| composition | unit cell, experimental |
|---|---|
| CoSO4 (powder, high-temperature orthorhombic, 298 K) | a = 4.738 Å, b = 8.603 Å, c = 6.699 Å |
| TiO2 (TiO2-II, 298 K) | c = 4.9 Å |
| Eu (Im-3m, bcc, 78 K) | a = 4.551 Å |
| PdSi (MnP type) | a = 6.121 Å, b = 5.588 Å, c = 3.374 Å |
| Zr(HPO4)2(H2O) (α-ZrP, monoclinic layered) | b = 5.298 Å |
| LaCrO3 (cubic, 1500 K) | a = 3.92 Å |
| PrO1.801 | a = 5.482 Å |
| CsCl (Fm-3m, β, rock salt, near transition point, 445 C) | a = 7.02 Å |
| Ce5Rh4Sn10 (P4/mbm, Sc5Co4Si10 type) | a = 14.053 Å, c = 4.621 Å |
| BaCo2V2O8 (I41/acd) | a = 12.444 Å, c = 8.415 Å |
| Bi3O(OH)(AsO4)2 (preisingerite) | a = 9.993 Å, b = 7.404 Å, c = 6.937 Å |
| Gd2Fe16CoN2.8 (R-3m, powder, Th2Zn17 type, 298 K) | a = 8.737 Å, c = 12.63 Å |
| AgAsS2 (trechmannite, synthetic, hexagonal axes) | a = 13.967 Å, c = 9.135 Å |
| EuSF (P4/nmm, PbClF type) | a = 3.87 Å, c = 6.73 Å |
| BeO (P63mc, room temperature or extrapolated to static limit) | a = 2.68 Å, c = 4.35 Å |
| Mn5Al4Si5O21(H2O)3 (sursassite) | a = 8.82 Å, b = 5.84 Å, c = 9.71 Å |
| LiFePO4 (olivine (triphylite), Pmnb setting) | a = 6.011 Å, b = 10.338 Å, c = 4.695 Å |
| Mg5(SiO4)2F2 (chondrodite, P21/b setting, a unique, alpha 109.2 deg) | a = 4.725 Å, b = 10.249 Å, c = 7.788 Å |
| EuVO3 (orthorhombic perovskite, Pbnm, 298 K) | a = 5.364 Å, b = 5.617 Å, c = 7.645 Å |
| NaAlSiO4 (polycrystal, calcium ferrite type, quenched to ambient pressure, 298 K) | a = 10.166 Å |
| Cu2SnS3 (tetragonal) | c = 10.824 Å |
| Na3P (hP8) | a = 4.99 Å |
| CdGd2Mn2Ge3O12 (Ia-3d, powder, garnet) | a = 12.473 Å |
| Li0.12Na0.88Ta0.05Nb0.95O3 (ceramic, orthorhombic P21ma, initial ceramic, coexisting with R3c phase) | a = 5.562 Å, b = 7.751 Å, c = 5.494 Å |
| Be3SiO4(OH)2 (sphaerobertrandite) | a = 5.081 Å, b = 4.639 Å, c = 17.664 Å |
| Na0.1WO3 (P4/nmm, tetragonal tungsten bronze) | a = 5.248 Å, c = 3.895 Å |
| CsFeF3 (P63/mmc, 6H) | a = 6.16 Å, c = 14.86 Å |
| AlO(OH) (boehmite) | a = 3.69 Å, b = 12.2 Å, c = 2.86 Å |
| Ag4P2S7 (monoclinic, B2/b setting, unique axis c) | a = 10.778 Å, b = 16.211 Å, c = 6.534 Å |
| K3UF7 (Fm-3m, cubic) | a = 9.22 Å |
| GdBiTe3 (R-3m, Bi2Te2S type) | a = 4.16 Å, c = 31.2 Å |
| KTiOAsO4 | b = 6.571 Å |